Measured properties

| composition | unit cell, lab-measured |
|---|---|
| Mg2Sn0.3Ti0.7O4 (Fd-3m, spinel) | a = 8.506 Å |
| Mn (P4132, β, high-temperature phase) | a = 6.315 Å |